Researchers measured YbNi2B2C (I4/mmm, 298 K) and found that its unit cell is c = 10.598 Å.
When EuSe (Fm-3m, NaCl type, 298 K) is measured, the unit cell is a = 6.19 Å.
Researchers measured Ag2CdGeS4 (orthorhombic) and found that its unit cell is b = 6.868 Å.
When K (Im-3m, bcc, 293 K) is measured, the unit cell is a = 5.32 Å.
When NdCo2B2 (I4/mmm, 298 K) is measured, the unit cell is c = 9.85 Å.
When Ca2.98Al0.04Si0.98O5 (R3m, R, 1473 K) is measured, the unit cell is a = 7.135 Å, c = 25.586 Å.
When TiS3 (ZrSe3 type, variant B) is measured, the unit cell is a = 4.958 Å, b = 3.401 Å, c = 8.778 Å.
Researchers measured KCN (Fm-3m, NaCl type (B1)) and found that its unit cell is a = 6.53 Å.
When CdI2 (P-3m1) is measured, the unit cell is a = 4.224 Å, c = 6.859 Å.
Researchers measured CsGd(SO4)2(H2O)4 and found that its unit cell is a = 6.536 Å, b = 19.065 Å, c = 8.82 Å.
When CaSiO3 (pseudowollastonite, synthetic, triclinic pseudo-orthorhombic cell) is measured, the unit cell is a = 6.9 Å, b = 11.78 Å, c = 19.65 Å.
Researchers measured AlFe3 (body-centred cubic superlattice, ordered, 2-atom subcell) and found that its unit cell is a = 2.89 Å.
Researchers measured TaSe2 (hP12) and found that its unit cell is a = 3.458 Å, c = 25.143 Å.
When Sr3(SnOSe3)(CO3) (orthorhombic) is measured, the unit cell is a = 9.482 Å, b = 6.512 Å, c = 7.931 Å.
Researchers measured NbBr3.04 (P-3m1, α-Nb3Cl8 type) and found that its unit cell is a = 7.258 Å, c = 12.94 Å.
Researchers measured CuCd2InS4 (P63mc, wurtzite type) and found that its unit cell is a = 4.047 Å, c = 6.617 Å.